Laboratory data

Experiment gives ZrW2O8 (cubic, 300 K) a unit cell of a = 9.155 Å. Experiment gives LaZn0.5Ru0.5O3 (perovskite, pseudocubic subcell, cube root of volume per formula unit) a unit cell of a = 3.985 Å. Experiment gives HgTl2SnTe4 (tetragonal) a unit cell of a = 8.397 Å, c = 7.157 Å. Experiments find that Li0.5SnNbSe3 has a unit cell of c = 37.28 Å. Experiment gives TiSi (yeite, FeB type) a unit cell of a = 6.55 Å, b = 3.64 Å, c = 4.99 Å. Experiment gives SrPd2P2 (I4/mmm, powder, ThCr2Si2 type) a unit cell of a = 4.241 Å. Experiment gives Nd6Si4S17 (triclinic) a unit cell of a = 8.88 Å, b = 9.903 Å, c = 14.168 Å. Experiments find that YOBr (P4/nmm, PbFCl type) has a unit cell of a = 3.838 Å, c = 8.241 Å. Experiment gives LuVO4 (I41/amd, powder, zircon, 298 K) a unit cell of a = 7.023 Å, c = 6.231 Å. Experiment gives PuC a unit cell of a = 4.98 Å. Experiment gives Ni50Ga42Ge8 (P213, B20 type) a unit cell of a = 4.649 Å. Experiments find that Fe3O4 (Fd-3m, polycrystal, magnetite, synthetic, Bridgman-grown) has a unit cell of a = 8.395 Å. Experiment gives UO2.30 (Fm-3m, fluorite, U2O5 also present) a unit cell of a = 5.43 Å. Experiment gives NpO2F2 (hexagonal) a unit cell of a = 4.17 Å, c = 15.77 Å. Experiments find that UO3 (δ) has a unit cell of a = 4.15 Å. Experiments find that Na4GeS4 (monoclinic) has a unit cell of a = 10.982 Å, b = 29.652 Å, c = 20.039 Å. Experiments find that Nb2SnTa (Pm-3n, A15) has a unit cell of a = 5.28 Å. Experiments find that Ne (Fm-3m, fcc) has a unit cell of a = 4.464 Å. Experiments find that LuLiO2 (I41/amd, α-RELiO2 (α-FeLiO2 type)) has a unit cell of a = 4.37 Å, c = 9.995 Å. Experiments find that RbPb2Br5 (K3_4) has a unit cell of a = 8.43 Å, c = 14.5 Å. Experiments find that Bi3(FeO4)(MoO4)2 (monoclinic, Fe and Mo ordered) has a unit cell of a = 16.904 Å, b = 11.653 Å, c = 5.254 Å. Experiment gives Rb2Mn2(SO4)3 (P213, langbeinite) a unit cell of a = 10.218 Å. Experiment gives Cu31Sn8 (D8_1-3, approximate composition) a unit cell of a = 17.92 Å. Experiment gives NiSb (P63/mmc, NiAs type) a unit cell of a = 3.93 Å, c = 5.12 Å.